## Cu(BF4)2(H2O)6 (printed as specific gravity)
Lab-measured results
density: 2.175 g/cm³

## CaF2 (computed X-ray density)
Lab-measured results
density: 3.1793 g/cm³

## Fe (commercial purity, 99.95% Fe)
Lab-measured results
density: 7.87 g/cm³

## Pt0.899Ir0.101
Lab-measured results
density: 21.52 g/cm³